formula, source, Vickers hardness [GPa]
Si3N4 (γ), lab-measured, 35
SiC (abrasive grit), lab-measured, 30
"(Na2O)0.25(B2O3)0.75 (amorphous, annealed glass, batch composition, load 245 mN, 293 K)", lab-measured, 4.2
"TiN (ceramic, 96% dense, 250 nm grains, 2.3-3 wt% oxygen)", lab-measured, 18
"(ZrO2)0.97(Y2O3)0.03 (ceramic, tetragonal, hot-pressed, 99.5% dense, 298 K)", lab-measured, 14
"Al2O3 (ceramic, 99.9% pure, >99% dense, 22 um grains, MgO sintering aid)", lab-measured, 17
"KCl (Fm-3m, NaCl structure)", lab-measured, 0.11
"SiC (P63mc, 6H, approximate value, substrate in annealed joint)", lab-measured, 25
"NbC (Fm-3m, B1 (NaCl), MC_x)", lab-measured, 20
"(ZrO2)0.98(Y2O3)0.01(Nd2O3)0.01 (ceramic, tetragonal, coated starting powder)", lab-measured, 11
"Al2O3 (ceramic, 99.7% purity)", lab-measured, 17
"VC0.84 (ordered V6C5 domains 2.0 um, cooled at 62.5 K/s)", lab-measured, 23
"Si3N4 (ceramic, sintered with YF3-MgO additives)", lab-measured, 15
CaSO4(H2O)2 (gypsum), lab-measured, 0.71
Sm (approximate), lab-measured, 0.43
"YCrB4 (Pbam, load 0.49 N, 298 K)", lab-measured, 38
"Ce0.12Zr0.88O2 (P42/nmc, ceramic, tetragonal, sintered at 1150 C for 5 h, full density)", lab-measured, 10
B4C (rhombohedral), lab-measured, 38
"NbN1.00 (Fm-3m, B1 (NaCl), 300 K)", lab-measured, 11
"Si3N4 (ceramic, hot isostatically pressed, 99.8% dense)", lab-measured, 16
"C (Fd-3m, diamond)", lab-measured, 78
"AlN (ceramic, 3 wt% Y2O3 sintering additive, spark plasma sintered, 99.27% dense, HV1, 298 K)", lab-measured, 13
La, lab-measured, 0.49
"ZrB2 (ceramic, pressureless sintered, 98% dense)", lab-measured, 14
"AlN (ceramic, 293 K)", lab-measured, 13
"MoWC2 (polycrystal, hexagonal, asymptotic (load-independent) value)", lab-measured, 15
Pb, lab-measured, 0.029
"GaN (P63mc, wurtzite, 2 N load, average, as-grown)", lab-measured, 12
"Al2O3 (ceramic, grain size 0.5 um, 99.1% dense, 100 N load)", lab-measured, 25
"KCl (forged, 298 K)", lab-measured, 0.15
MgO (298 K), lab-measured, 8
WC (film), lab-measured, 20